The accepted value for the band gap of K2Ti6O13 is approximately 3.5 eV.

How wide is the band gap in MgTiO3? It's around 3.7 eV.